[lab-measured] Fe2TiO4 (ulvöspinel, approximate): Néel temperature = -150 °C
[lab-measured] Tb (hcp): Néel temperature = -43 °C
[lab-measured] Fe2O3 (α, hematite, canted antiferromagnet): Néel temperature = 675 °C
[lab-measured] Fe2O3 (R-3c, hematite, coincides with loss of weak ferromagnetism): Néel temperature = 675 °C
[lab-measured] MnAu (ordered bcc, tetragonally distorted below the Néel temperature): Néel temperature = 240 °C
[lab-measured] FeOOH (goethite (α), approximate): Néel temperature = 120 °C